Measured properties

Task: give the experimental result for Si (band curvature mass, light holes, 298 K).
Answer: hole mass 0.16 m_e

Task: give the experimental result for SnTe.
Answer: hole mass 0.07 m_e

Q: What hole mass has been measured for CdTe (along [100], heavy holes)?
A: 0.62 m_e.

Q: What hole mass has been measured for InSb (F-43m, zincblende, averaged over directions, light holes)?
A: 0.014 m_e.